| formula | unit cell, measured |
|---|---|
| Re (hexagonal) | a = 2.758 Å |
| NH4BaGa(OH)6Mo6O18(H2O)4 (powder, orthorhombic) | a = 17.44 Å, b = 14.94 Å, c = 10.83 Å |
| ReSi2 (tetragonal) | a = 3.128 Å, c = 7.676 Å |
| Ni0.4Zn0.6Al2O4 (Fd-3m, spinel, quenched from 1473 K) | a = 8.076 Å |
| LaNi4.5Al0.5H4.5 | a = 5.34 Å, c = 4.201 Å |
| Sc4Cl6N | a = 11.634 Å, b = 12.144 Å, c = 3.55 Å |
| TaSe2 (P-6m2, 4Ha) | c = 25.5 Å |
| PbO (orthorhombic) | a = 5.489 Å, b = 4.755 Å, c = 5.891 Å |